Reported measurements

| formula | thermal conductivity [W/(m K)], measured |
|---|---|
| Si3N4 (ceramic, β, reaction-bonded and post-sintered high-conductivity ceramic with sintering additives, 523 K) | 100 |
| Sn (173 K) | 76.52 |